Y3Si5 (incongruent (peritectic)) by measurement -> melting point 1635 °C
NbC (Fm-3m, NaCl type) by measurement -> melting point 3610 °C
PbSeO4 (incongruent) by measurement -> melting point 715 °C
Au0.75Cu0.25 (solidus, on cooling) by measurement -> melting point 916 °C